Reported measurements

## Si (film, 5.6e+15 carriers per cm³, p-type, 1.5 um (111) heteroepitaxial film on spinel, as deposited, Hall)
Measured results
hole mobility: 335 cm²/(V s)

## ZnO (film, 9e+16 carriers per cm³, p-type, nitrogen-doped, homoepitaxial by MBE, Hall)
Measured results
hole mobility: 2 cm²/(V s)

## BN (film, hexagonal, p-type, Be-implanted, rapid thermal annealed)
Measured results
hole mobility: 27 cm²/(V s)

## SnO (p-type TFT channel material)
Measured results
hole mobility: 2.4 cm²/(V s)

## C (diamond, drift, 290 K)
Measured results
hole mobility: 1600 cm²/(V s)

## InP (near-intrinsic impurity level, 500 K)
Measured results
hole mobility: 40 cm²/(V s)

## InP (maximum (intrinsic or purest) value, 300 K)
Measured results
hole mobility: 150 cm²/(V s)

## CuInSe2 (6.5e+17 carriers per cm³, p-type, Cu:In:Se = 24.2:25.6:50.2)
Measured results
hole mobility: 15 cm²/(V s)